Values from experiment

compound & method & unit cell \\
\hline
CaNa2K2Al6Si10O32(H2O)12 (phillipsite) & experiment & a = 10.02 Å, b = 14.28 Å, c = 8.64 Å \\
SrPdF4 (I4/mcm, KBrF4 type) & experiment & a = 5.793 Å, c = 10.747 Å \\
SiO2 (high tridymite (hexagonal), 473 K) & experiment & a = 5.06 Å, c = 8.25 Å \\
Ce3Br(SiS4)2 (monoclinic) & experiment & a = 15.704 Å \\
Nb3CoAl2C (Fd-3m, eta (filled Ti2Ni type)) & experiment & a = 11.62 Å \\
Sr2CdGe2OS6 (tetragonal) & experiment & a = 9.608 Å \\
GeSb6Te10 (trigonal) & experiment & a = 4.254 Å, c = 102.02 Å \\
Hg4In2Te3Cl8 (orthorhombic) & experiment & a = 15.057 Å, b = 7.675 Å, c = 18.879 Å \\
Ta5Si3 (T1, tetragonal) & experiment & a = 9.82 Å \\
Ca6La4(SiO4)4(PO4)2O (P63/m, apatite) & experiment & a = 9.584 Å, c = 7.044 Å \\
Rb1.72Li0.3Al10.66O17 (β''-Al2O3) & experiment & a = 5.613 Å, c = 34.344 Å \\
Pt2Si (tetragonal) & experiment & a = 3.93 Å, c = 5.91 Å \\
RbMnF4 (monoclinic, 298 K) & experiment & b = 7.777 Å \\
Pb3Sb2S6 (falkmanite, monoclinic) & experiment & c = 8.09 Å \\
Na (Im-3m, bcc, 293 K) & experiment & a = 4.282 Å \\
Al2CuLi (T1, hexagonal) & experiment & a = 4.965 Å, c = 9.345 Å \\
Dy2Pb3Sn3S12 (orthorhombic) & experiment & a = 3.9 Å, b = 20.153 Å, c = 11.524 Å \\
NaFe3Si8O20(OH)2(H2O)5 (tuperssuatsiaite) & experiment & a = 13.729 Å, b = 18 Å, c = 4.828 Å \\
SbCl3F2 (I4) & experiment & a = 12.81 Å, c = 7.282 Å \\
MoO3 (film, orthorhombic, minor phase (6.05%) in 5 at.% Mo-doped In2O3 film) & experiment & a = 3.94 Å, b = 13.946 Å, c = 3.663 Å \\
LaNi4Cu (P6/mmm, CaCu5 type) & experiment & a = 5.033 Å, c = 4.007 Å \\
NiS (R3m, millerite) & experiment & a = 9.619 Å, c = 3.15 Å \\
GdCo0.5Cu0.5 (YNi type) & experiment & a = 4.202 Å, b = 7.39 Å, c = 5.551 Å \\
InP (cubic) & experiment & a = 5.873 Å \\